Measured properties

Measurements on LuF3 yield a heat of fusion of 30.2 kJ/mol.

Measurements on BiF3 yield a heat of fusion of 25.96 kJ/mol.

Measurements on B10H14 yield a heat of fusion of 22 kJ/mol.

By experiment, one obtains for Cr a heat of fusion of 21 kJ/mol.

Measurements on Ta yield a heat of fusion of 35 kJ/mol.

Measurements on KNO3 (I) yield a heat of fusion of 10.096 kJ/mol.

Measurements on BeI2 yield a heat of fusion of 18.83 kJ/mol.

By experiment, one obtains for Sb (rhombohedral) a heat of fusion of 19.55 kJ/mol.

By experiment, one obtains for F2 (solid) a heat of fusion of 0.51 kJ/mol.

By experiment, one obtains for Ca a heat of fusion of 9.3 kJ/mol.

By experiment, one obtains for CoBr2 a heat of fusion of 43 kJ/mol.

Measurements on Sm (β) yield a heat of fusion of 8.619 kJ/mol.

By experiment, one obtains for Sn a heat of fusion of 6.956 kJ/mol.

By experiment, one obtains for Bi2Se3 (R-3m) a heat of fusion of 86.6 kJ/mol.

By experiment, one obtains for BF3 a heat of fusion of 4.24 kJ/mol.

Measurements on Th (β) yield a heat of fusion of 13.807 kJ/mol.

By experiment, one obtains for SbBr3 a heat of fusion of 14.68 kJ/mol.

By experiment, one obtains for Ag a heat of fusion of 11.25 kJ/mol.

Measurements on Mn yield a heat of fusion of 12.07 kJ/mol.

Measurements on InBr yield a heat of fusion of 15 kJ/mol.

Measurements on U yield a heat of fusion of 8.71 kJ/mol.

By experiment, one obtains for Cd3As2 a heat of fusion of 122.6 kJ/mol.

By experiment, one obtains for Ca a heat of fusion of 9.2 kJ/mol.

Measurements on Te yield a heat of fusion of 17.7 kJ/mol.

Measurements on CaTiSiO5 (titanite) yield a heat of fusion of 123.8 kJ/mol.

Measurements on Ni (Fm-3m, fcc) yield a heat of fusion of 17.7 kJ/mol.

By experiment, one obtains for YbCl3 a heat of fusion of 35.355 kJ/mol.

By experiment, one obtains for Zn (hcp) a heat of fusion of 7.12 kJ/mol.

By experiment, one obtains for NaAlSi3O8 (albite, mean of two reported values) a heat of fusion of 63.55 kJ/mol.

Measurements on AlBr3 (monoclinic) yield a heat of fusion of 11.3 kJ/mol.

By experiment, one obtains for Lu2O3 a heat of fusion of 133 kJ/mol.

By experiment, one obtains for Ne (solid) a heat of fusion of 0.3347 kJ/mol.